| composition | cohesive energy [kJ/mol], measured |
|---|---|
| Ba (enthalpy of atomisation at 298 K, not 0 K, 298 K) | 177.8 |